Measured properties

MgO (periclase) | lab-measured | band gap 7.8 eV
CdSe | lab-measured | band gap 1.9 eV
Cd2P2Se6 (rhombohedral) | lab-measured | band gap 2.3 eV
B6P (R-3m, indirect, 300 K) | lab-measured | band gap 3.3 eV
SrS (indirect, X-Γ, 2 K) | lab-measured | band gap 4.3 eV
ZnFe2O4 (spinel) | lab-measured | band gap 1.9 eV
Cr2O3 (eskolaite) | lab-measured | band gap 3.5 eV
Cs2TiBr6 (indirect) | lab-measured | band gap 1.8 eV
GaSe (film, electrodeposited layer) | lab-measured | band gap 2.0 eV
SnS (polycrystal, undoped) | lab-measured | band gap 1.2 eV
AlAs (298 K) | lab-measured | band gap 2.2 eV
SiC (33R, indirect, exciton gap (exciton binding energy not added), 4.2 K) | lab-measured | band gap 3.0 eV
AlN (P63mc, wurtzite) | lab-measured | band gap 6.1 eV
ZnSnP2 (I-42d, ordered, direct, cation-ordered, photocurrent spectroscopy, 298 K) | lab-measured | band gap 1.5 eV
Li2Sr6CdSn4S16 (cubic) | lab-measured | band gap 3.4 eV
AlP (F-43m, zincblende, indirect, X minimum, 300 K) | lab-measured | band gap 2.5 eV
InN (P63mc, wurtzite, direct, 300 K) | lab-measured | band gap 0.7 eV
GaN (P63mc, wurtzite, uncertainty 0.3 eV, low-loss EELS fit) | lab-measured | band gap 3.4 eV
CdGa2Se4 (direct, E perpendicular to c, absorption and thermoreflectance, 90 K) | lab-measured | band gap 2.7 eV
Si (0 K value from temperature fit, 0 K) | lab-measured | band gap 1.2 eV
AlSb (indirect, extrapolated to 0 K, 0 K) | lab-measured | band gap 1.7 eV
NaBiO3 | lab-measured | band gap 2.5 eV
AgGaSiSe4 (orthorhombic) | lab-measured | band gap 2.6 eV
Lu2O3 (film) | lab-measured | band gap 5.8 eV
Cu1.85Se | lab-measured | band gap 1.2 eV
CdTe (thermal band gap, 300 K) | lab-measured | band gap 1.5 eV
CuInTe2 (298 K) | lab-measured | band gap 0.9 eV
Al2O3 (α) | lab-measured | band gap 9.0 eV
Ga2O3 (powder, Zn-doped) | lab-measured | band gap 4.4 eV
Ga0.25Al0.75As (indirect, Schottky barrier photoresponse, 300 K) | lab-measured | band gap 2.0 eV
Cu2SrSiS4 (trigonal) | lab-measured | band gap 3.4 eV
ReSi2 (thermal gap extrapolated to 0 K, from data above 500 K, resistivity vs temperature, 0 K) | lab-measured | band gap 0.1 eV